Values from experiment

## SrCr0.5Nb0.5O3 (ceramic, microwave frequency)
Experimental results
static permittivity: 35

## Sr3MgNb2O9 (ceramic, perovskite, at 10.3 GHz, 2 mol% Mn added)
Experimental results
static permittivity: 33

## KB5O8(H2O)4 (orthorhombic, eps33, constant strain, along Z)
Experimental results
static permittivity: 4.5

## (Pb0.6Ba0.4)Nb2O6 (ceramic)
Experimental results
static permittivity: 1500